Laboratory data

KAlSi3O8 (monoclinic, unique axis along z) by measurement -> elastic constant C33 171 GPa
Ca3(VO4)2 (R3c, II, trigonal) by measurement -> elastic constant C33 119.76 GPa
YbAgGe (P-62m, ZrNiAl type, 4.2 K) by measurement -> elastic constant C33 39.7 GPa
Mg by measurement -> elastic constant C33 58.7 GPa
TiO2 (tetragonal 4/mmm) by measurement -> elastic constant C33 484 GPa
ZnO (hexagonal, constant E, 298 K) by measurement -> elastic constant C33 210.9 GPa
SiO2 (quartz) by measurement -> elastic constant C33 106.1 GPa
Zn (hexagonal, 298 K) by measurement -> elastic constant C33 63.5 GPa
ZnO (P63mc, wurtzite) by measurement -> elastic constant C33 216 GPa
Ho (P63/mmc, hcp, 300 K) by measurement -> elastic constant C33 81.1 GPa
Co (hexagonal, 298 K) by measurement -> elastic constant C33 335 GPa
K2Pt(CN)4Br0.3(H2O)3 (zero sound, protonated, tetragonal, 90 K) by measurement -> elastic constant C33 47.2 GPa
Tl (300 K) by measurement -> elastic constant C33 52.8 GPa
TeO2 (P41212, paratellurite) by measurement -> elastic constant C33 105.1 GPa
ZnO (film, c-axis-oriented sputtered film on Al2O3, effective constants) by measurement -> elastic constant C33 208 GPa
Cd (80 K) by measurement -> elastic constant C33 56 GPa
Ba0.4Na0.2NbO3 (mm2) by measurement -> elastic constant C33 135 GPa
Zn (P63/mmc, hcp, 295 K) by measurement -> elastic constant C33 63.47 GPa
Er by measurement -> elastic constant C33 84.7 GPa
CoSO4(H2O)7 (monoclinic, 298 K) by measurement -> elastic constant C33 37.1 GPa
CdS (hexagonal) by measurement -> elastic constant C33 93.8 GPa
BaTiO3 (tetragonal) by measurement -> elastic constant C33 165 GPa
NH4H2PO4 (tetragonal, 293 K) by measurement -> elastic constant C33 33.5 GPa
CaMgSi2O6 (diopside, 298 K) by measurement -> elastic constant C33 238 GPa